Reported measurements

[lab-measured] Co0.7Mn0.3 (interdiffusion, for Co-Mn, 1133 to 1423 K): activation energy of diffusion = 248.2 kJ/mol
[lab-measured] Ce (γ, for Fe, 875 to 990 K): activation energy of diffusion = 49.8 kJ/mol
[lab-measured] Cd (hcp, for Cd, in the basal plane, 420 to 587 K): activation energy of diffusion = 82 kJ/mol
[lab-measured] MgO (tracer, doped with 330 ppm Cr, pO2 1 torr, for O, 1273 to 1423 K): activation energy of diffusion = 142 kJ/mol
[lab-measured] Pt (for O, 1708 to 1777 K): activation energy of diffusion = 326 kJ/mol
[lab-measured] BaF2 (for F, 623 to 1213 K): activation energy of diffusion = 154.1 kJ/mol
[lab-measured] K (bcc, second term of two-exponential fit, for K): activation energy of diffusion = 47 kJ/mol
[lab-measured] Cu (for Cu, 971 to 1334 K): activation energy of diffusion = 211 kJ/mol
[lab-measured] Fe (Fm-3m, polycrystal, γ, for Sn, 1197 to 1653 K): activation energy of diffusion = 261.7 kJ/mol
[lab-measured] Ni (for H): activation energy of diffusion = 42 kJ/mol